Experimental results

InAs (F-43m, sphalerite, 25 g load) was studied experimentally, and its Knoop hardness equals 3.84 GPa.
Cu (Fm-3m, fcc, minimum over indenter orientations and crystal faces) was studied experimentally, and its Knoop hardness equals 0.34 GPa.
As measured, SiC (100 g load) is found to have a Knoop hardness of 24 GPa.
Nb (Im-3m, bcc, minimum over indenter orientations and crystal faces) was studied experimentally, and its Knoop hardness equals 0.59 GPa.
TiC (Fm-3m, rocksalt) was studied experimentally, and its Knoop hardness equals 31 GPa.
ZrB2 (hexagonal) was studied experimentally, and its Knoop hardness equals 22.6 GPa.
As measured, SiC (ceramic, 0.5 wt% B4C-2 wt% C additive, hot pressed 2100 C, mostly 6H) is found to have a Knoop hardness of 20.8 GPa.
As measured, C (Fd-3m, (110) face, diamond, Type I, along [1-10]) is found to have a Knoop hardness of 86.2 GPa.